| composition | density [g/cm³], measured |
|---|---|
| InI3(NH3) | 3.898 |
| CaWO4 (293 K) | 6.12 |
| Si3N4 (Fd-3m, cubic spinel, X-ray density) | 4 |
| SnO2 (P42/mnm, cassiterite, specific gravity of mineral) | 6.99 |